| Compound | Eg (eV) |
|---|---|
| LaRu2 | 0 |
| La3Ge2S8I | 3.1 |